| composition | elastic constant C33 [GPa], measured |
|---|---|
| Zn (hcp) | 62 |
| Ga2O3 (β, 298 K) | 346 |
| BeO (P63mc, bromellite) | 494 |
| U (α, adiabatic, 298 K) | 267 |
| Zr | 166 |
| CsH2AsO4 (tetragonal) | 40 |
| Co2SiO4 (300 K) | 234 |
| Be3Al2Si6O18 (beryl) | 257 |
| BaSO4 (baryte) | 105 |
| Gd (hexagonal, 298 K) | 72 |
| H2O (ice, hexagonal, 270 K) | 15 |
| Er (hexagonal, 298 K) | 86 |
| Cr2O3 (eskolaite, 298 K) | 362 |
| BiB3O6 (α, 298 K) | 157 |
| CdS (P63mc, greenockite, constant electric field, 298 K) | 95 |
| Sn (I41/amd, β (bct)) | 87 |